Ti (Im-3m, β, A2 (bcc), phase stable above about 882 C) | lab-measured | unit cell a = 3.31 Å
AlPO4 (cubic, 1273 K) | lab-measured | unit cell a = 7.21 Å
ThSe2 (PbCl2 type) | lab-measured | unit cell a = 4.42 Å, b = 7.61 Å, c = 9.06 Å
K11(AlO2)11(SiO2)11(H2O)16 (zeolite F (Linde), tetragonal) | lab-measured | unit cell a = 10.4 Å, c = 13.9 Å
Ag0.5Al2.5S4 (spinel) | lab-measured | unit cell a = 10.05 Å
Ce3Br(SiS4)2 (monoclinic) | lab-measured | unit cell c = 10.93 Å
TbVO3 (orthorhombic) | lab-measured | unit cell a = 5.33 Å, b = 5.61 Å, c = 7.61 Å
Ba8Cu5Ge41 (Pm-3n, type-I clathrate, 298 K) | lab-measured | unit cell a = 10.69 Å
Am (hcp (α)) | lab-measured | unit cell a = 3.47 Å, c = 11.24 Å
HoIr3B2 (ErIr3B2 type) | lab-measured | unit cell a = 5.42 Å, b = 9.39 Å, c = 3.11 Å
MnTiO3 (R-3, ilmenite, 298 K) | lab-measured | unit cell a = 5.14 Å
TlF3 (orthorhombic) | lab-measured | unit cell a = 5.83 Å, b = 7.02 Å, c = 4.85 Å
Fe2SiO4 (fayalite) | lab-measured | unit cell a = 4.82 Å, b = 10.48 Å, c = 6.09 Å
Ni7S6 (godlevskite (α), orthorhombic Bmmb) | lab-measured | unit cell a = 3.27 Å, b = 16.16 Å, c = 11.36 Å
Dy2SnS5 (orthorhombic) | lab-measured | unit cell a = 11.14 Å, b = 7.75 Å, c = 3.86 Å
Li0.539Al0.461 (Fd-3m, B32 (NaTl type)) | lab-measured | unit cell a = 6.39 Å
SmMn2O5 (298 K) | lab-measured | unit cell a = 7.41 Å, b = 8.56 Å, c = 5.7 Å
Co (α (cubic)) | lab-measured | unit cell a = 3.54 Å
VSe (P63/mmc, NiAs type) | lab-measured | unit cell a = 3.58 Å, c = 5.98 Å
ZnS (P63mc, wurtzite 2H) | lab-measured | unit cell a = 3.82 Å, c = 6.26 Å
Li2NbF6 (P-31m, powder, Li2ZrF6 type) | lab-measured | unit cell a = 4.96 Å, c = 4.62 Å
Fe12Zr2P7 (hP21) | lab-measured | unit cell a = 9 Å, c = 3.59 Å
CsLa(SO4)2 (monoclinic, P21/n setting) | lab-measured | unit cell a = 7.93 Å, b = 5.48 Å, c = 17.15 Å
NdCu2In (Fm-3m, MnCu2Al type) | lab-measured | unit cell a = 6.74 Å